Laboratory data

composition, source, Néel temperature [K]
"FeTiO3 (R-3, ilmenite, approximate)", experimental, 55
LaCrO3, experimental, 291